As measured, YBa2Cu3O7 (film, orthorhombic perovskite, zero resistance, a-axis oriented film on SrTiO3) is found to have a superconducting temperature of 88 K.

As measured, Am is found to have a superconducting temperature of 0.79 K.

NiTa2 (I4/mcm, C16) was studied experimentally, and its superconducting temperature equals 0.9 K.

Bi (amorphous, film, deposited on cryogenic substrate) was studied experimentally, and its superconducting temperature equals 6 K.

As measured, CoZr2 (CuAl2 type) is found to have a superconducting temperature of 5.5 K.

YBa2Cu3O6.75 (orthorhombic, midpoint of diamagnetic transition) was studied experimentally, and its superconducting temperature equals 57 K.

As measured, YBa2Cu3O7 (tri-layered perovskite) is found to have a superconducting temperature of 92 K.

As measured, Ta0.25Nb0.25Zr0.1667Hf0.1667Ti0.1667 (Im-3m, bcc) is found to have a superconducting temperature of 6.46 K.

As measured, RuSr2GdCu2O8 (Ru-1212, approximate; oxygen-deficient (O8-delta), depends strongly on synthesis) is found to have a superconducting temperature of 35 K.

Al (fcc) was studied experimentally, and its superconducting temperature equals 1.2 K.

URu2Si2 (I4/mmm, body-centered tetragonal) was studied experimentally, and its superconducting temperature equals 1.2 K.

(V0.926La0.074)3Ga (Pm-3n, Cr3Si type) was studied experimentally, and its superconducting temperature equals 7.8 K.

Mo was studied experimentally, and its superconducting temperature equals 0.98 K.

As measured, W (film, deposited on cold substrate) is found to have a superconducting temperature of 4.1 K.

As measured, ZrB is found to have a superconducting temperature of 3.3 K.

Nb3Bi was studied experimentally, and its superconducting temperature equals 2.25 K.